Measured properties

When TeF6 (under own vapour pressure, sublimes below melting point at 1 atm) is measured, the melting point is -37.8 °C.

When RbF is measured, the melting point is 793 °C.

When Rb3TiBr6 (congruent) is measured, the melting point is 664 °C.

When N2 (solid, isotope 15N) is measured, the melting point is -210.96 °C.

When B is measured, the melting point is 2070 °C.

Researchers measured Cu0.525Zn0.475 (Im-3m, β, A2 bcc, 47-48 at% Zn, midpoint of solidification range) and found that its melting point is 880 °C.

When Ga (C2/c, beta, metastable form) is measured, the melting point is -16.3 °C.

Researchers measured S and found that its melting point is 115.2 °C.